Measured properties

- Sr2Cu3O5 (onset of magnetic long-range order): Néel temperature (measured) 52 K
- Y2BaCuO5 (powder, approximate): Néel temperature (measured) 15 K
- Fe3(PO3OH)4(H2O)4: Néel temperature (measured) 12 K
- GdAlO3 (orthorhombic): Néel temperature (measured) 3.878 K
- Na4(AlSiO4)3 (sodalite): Néel temperature (measured) 54 K
- UAs (Fm-3m, NaCl type): Néel temperature (measured) 127 K
- Eu (cubic sites): Néel temperature (measured) 90.4 K
- KFe3AlSi3O10(OH)2 (annite, synthetic, metamagnetic to paramagnetic): Néel temperature (measured) 58 K